{"formula": "Ar (solid, low temperature, not extrapolated to 0 K)", "source": "experimental", "bulk modulus [GPa]": 1.6}